PbI2 (for Pb, 528 to 588 K) by measurement -> diffusion prefactor D0 11 cm²/s